{"formula": "Li2NiPO4F (orthorhombic)", "source": "measured", "unit cell": "c = 10.85 Å"}